formula	unit cell (experimental)
Ca4(Si2O6)(CO3)(OH)2 (fukalite)	a = 7.57 Å, b = 23.36 Å, c = 11.54 Å
BaTiO3 (tetragonal perovskite, 293 K)	a = 3.99 Å, c = 4.04 Å
Pr2AlO3N (tetragonal)	a = 3.71 Å, c = 12.6 Å
LiCoSbO4 (spinel, Li on tetrahedral sites)	a = 8.56 Å